The bandgap is 0 eV for Ti3Co, 2.25 eV for cobalt metatitanate, 3.1 eV for bismuth titanate (Bi4Ti3O12), 3.22 eV for barium titanate (BaTiO3), 1.8 eV for caesium titanium bromide (Cs2TiBr6) and 1.94 eV for Er2Ti2S2O5.